## UCu5Sn (P63/mmc, CeNi5Sn type, ferrimagnetic ordering temperature)
Measured results
Curie temperature: 54 K

## Sr2FeMoO6 (double perovskite, approximate, slightly oxygen-deficient)
Measured results
Curie temperature: 420 K

## Fe3Se4
Measured results
Curie temperature: 314 K

## Fe0.642Ni0.310Co0.048 (annealed)
Measured results
Curie temperature: 503 K

## MnCr2S4
Measured results
Curie temperature: 66 K

## MnAs (P63/mmc, NiAs type, on heating, first-order transition to MnP-type structure)
Measured results
Curie temperature: 318 K

## Mn5Ge3 (P63/mcm, hexagonal Mn5Si3 (D8_8) type)
Measured results
Curie temperature: 293 K

## TbGa
Measured results
Curie temperature: 158 K